Values from experiment

Measurements on SiC (ceramic, solid-state sintered with B4C additive, approximate typical value, 298 K) yield a thermal conductivity of 120 W/(m K).

Measurements on EuB6 (ceramic, total, hot-pressed, 298 K) yield a thermal conductivity of 23 W/(m K).